Reported measurements

Experiment gives DyNiSi2 (Cmcm, CeNiSi2 type, for Dy) an effective paramagnetic moment of 11.1 μB.
Experiment gives Co3O4 (Fd-3m, spinel, per Co2+ ion, for Co) an effective paramagnetic moment of 4.14 μB.
Experiments find that Pr4Pt9Al13 (polycrystal, fit above 100 K, at 0.1 T, for Pr) has an effective paramagnetic moment of 3.53 μB.
Experiment gives SrRuO3 (perovskite, for Ru) an effective paramagnetic moment of 2.6 μB.
Experiments find that Nd2NiGe3 (polycrystal, AlB2-derived hexagonal, fit above 50 K, for Nd) has an effective paramagnetic moment of 3.65 μB.
Experiments find that NpC (NaCl type, for Np) has an effective paramagnetic moment of 3.4 μB.
Experiment gives V3O7 (C2/c, per V4+ ion, for V) an effective paramagnetic moment of 1.89 μB.
Experiments find that (NH4)Fe(SO4)2(H2O)12 (for Fe, 300 K) has an effective paramagnetic moment of 5.89 μB.